- Na0.90Fe0.90Ti1.10O4 (Pnma, X-ray density): density (measured) 4 g/cm³
- Li4ZrO4 (Cc, monoclinic): density (measured) 3.9 g/cm³
- SnI4 (given as specific gravity): density (measured) 4.5 g/cm³
- Be4Si2O7(OH)2 (bertrandite, 298 K): density (measured) 2.6 g/cm³
- K2PbIGa7S12 (orthorhombic, calculated from X-ray cell): density (measured) 3.8 g/cm³
- Mn (298 K): density (measured) 7.4 g/cm³
- Yb (cubic close packed, 293 K): density (measured) 7 g/cm³
- Li3N: density (measured) 1.3 g/cm³
- CaSi2: density (measured) 2.4 g/cm³
- Cs: density (measured) 1.9 g/cm³
- SnTe: density (measured) 6.5 g/cm³
- Os (P63/mmc, hcp, uncertain, 298 K): density (measured) 23 g/cm³
- SrSeO4: density (measured) 4.2 g/cm³
- U (polycrystal, ingot after remelting, typical impurities): density (measured) 19 g/cm³
- CsBr (Pm-3m, CsCl type): density (measured) 4.4 g/cm³
- NaSr3Al3F16 (jarlite, X-ray density from lattice constants): density (measured) 3.6 g/cm³
- SiO2 (stishovite): density (measured) 4.3 g/cm³
- CuRh2S4 (Fd-3m, cuprorhodisite): density (measured) 5.5 g/cm³
- VN (298 K): density (measured) 6.1 g/cm³
- KAlSi2O6 (leucite, specific gravity of mineral): density (measured) 2.5 g/cm³
- U (approximate average value, 277 K): density (measured) 19 g/cm³
- Na4(UO2)(CO3)3 (čejkaite): density (measured) 3.8 g/cm³
- Sb2S3 (stibnite, specific gravity of natural mineral): density (measured) 4.6 g/cm³
- Cu3DyS3 (P-3, trigonal): density (measured) 6 g/cm³